Measured properties

According to lab measurements, K0.5Na0.5NbO3 (ceramic, spark plasma sintered, submicron grains, approximate) has a piezoelectric coefficient d33 of 148 pC/N.

According to lab measurements, BaTiO3 (ceramic, poled ceramic, type A) has a piezoelectric coefficient d33 of 190 pC/N.

In the laboratory, K0.5Na0.5NbO3 (ceramic, hot pressed) shows a piezoelectric coefficient d33 of 160 pC/N.

In the laboratory, Bi0.51Pb0.49Ni0.255Ti0.745O3 (ceramic, approximate, morphotropic phase boundary composition, 298 K) shows a piezoelectric coefficient d33 of 260 pC/N.

According to lab measurements, BaTiO3 (ceramic, typical value, 298 K) has a piezoelectric coefficient d33 of 160 pC/N.

In the laboratory, Ba0.85Ca0.15Zr0.1Ti0.9O3 (ceramic, 3D printed by direct ink writing, sintered) shows a piezoelectric coefficient d33 of 100 pC/N.

According to lab measurements, Li0.06(Na0.5K0.5)0.94NbO3 (ceramic, at morphotropic phase boundary) has a piezoelectric coefficient d33 of 235 pC/N.

According to lab measurements, PbNb2O6 (ceramic, orthorhombic K-tungsten bronze, poled ceramic) has a piezoelectric coefficient d33 of 85 pC/N.

In the laboratory, K0.44Na0.52Li0.04Nb0.84Ta0.10Sb0.06O3 (ceramic, perovskite, approximate value) shows a piezoelectric coefficient d33 of 300 pC/N.

In the laboratory, BaTiO3 (ceramic, fine-grained, conventionally sintered) shows a piezoelectric coefficient d33 of 405 pC/N.

In the laboratory, LiTaO3 (corundum, 298 K) shows a piezoelectric coefficient d33 of 9.2 pC/N.

According to lab measurements, BaTiO3 (ceramic, sintered at 1190 C, optimised) has a piezoelectric coefficient d33 of 355 pC/N.

According to lab measurements, BaTiO3 (ceramic) has a piezoelectric coefficient d33 of 374 pC/N.

In the laboratory, K0.8Na0.2NbO3 (orthorhombic) shows a piezoelectric coefficient d33 of 145 pC/N.

According to lab measurements, BaTiO3 has a piezoelectric coefficient d33 of 87 pC/N.

According to lab measurements, Pb(Zr0.53Ti0.47)O3 (ceramic, poled, near morphotropic phase boundary, approximate attainable value) has a piezoelectric coefficient d33 of 200 pC/N.

In the laboratory, (Na0.8Cd0.2)NbO3 (ceramic) shows a piezoelectric coefficient d33 of 200 pC/N.

According to lab measurements, PbTiO3 (longitudinal, force normal to electrodes) has a piezoelectric coefficient d33 of 51 pC/N.

According to lab measurements, AlN has a piezoelectric coefficient d33 of 6.4 pC/N.

In the laboratory, PbZn0.3067Nb0.6133Ti0.08O3 (effective coefficient for the cut, along [001]) shows a piezoelectric coefficient d33 of 2070 pC/N.

In the laboratory, Ba0.85Ca0.15Ti0.9Zr0.1O3 (ceramic, randomly oriented) shows a piezoelectric coefficient d33 of 620 pC/N.

In the laboratory, Pb0.99Ca0.006Nb1.98Ti0.01O5.986 (ceramic, orthorhombic tungsten bronze, doped with 0.3 wt% CeO2, poled, 298 K) shows a piezoelectric coefficient d33 of 75 pC/N.

According to lab measurements, Ba2NaNb5O15 (296 K) has a piezoelectric coefficient d33 of 37 pC/N.

According to lab measurements, PbTiO3 (tetragonal) has a piezoelectric coefficient d33 of 117 pC/N.